Experimental results

| formula | band gap [eV], measured |
|---|---|
| MgF2 | 12.0 |
| KTaO3 (Pm-3m, perovskite, cubic, second of two analyses, Faraday effect, 286 K) | 3.62 |
| InAs0.15P0.85 | 1.1 |
| FeS (troilite) | 0.04 |